What is the gap of CaIr2? It has none, as it is a metal. What is the gap of UIr2? It has none, as it is a metal.